Reported measurements

Fe0.05Co0.95Sb3 (skutterudite, nominal Fe content, for Fe) | measured | effective paramagnetic moment 1.59 μB
NiCl2 (CdCl2 type, for Ni) | measured | effective paramagnetic moment 3.32 μB
GdAl (for Gd) | measured | effective paramagnetic moment 8.52 μB
GdC82 (endohedral fullerene Gd@C82, per Gd@C82 molecule, fit over 5-200 K at 5 T, for Gd) | measured | effective paramagnetic moment 6.9 μB
ErBa2Cu3O6.3 (non-superconducting, oxygen content approximate, fit above 100 K, for Er) | measured | effective paramagnetic moment 8.5 μB
RbNiCl3 (for Ni) | measured | effective paramagnetic moment 3.3 μB
DyP (for Dy) | measured | effective paramagnetic moment 10.22 μB
TmBa2Cu3O7 (orthorhombic YBa2Cu3O7 type, as prepared, oxygen content 7-y, for Tm) | measured | effective paramagnetic moment 7.53 μB
MnCl2 (R-3m, CdCl2 type, Curie-Weiss fit above about 15 K, for Mn) | measured | effective paramagnetic moment 5.73 μB
Nb2Mn4O9 (ordered corundum, for Mn) | measured | effective paramagnetic moment 5.88 μB
GdBrH2 (for Gd) | measured | effective paramagnetic moment 7.9 μB
Bi1.6Cr0.8Nb1.6O7 (Fd-3m, pyrochlore, constant over this range; oxygen content 7-δ, for Cr, 20 to 100 K) | measured | effective paramagnetic moment 3.5 μB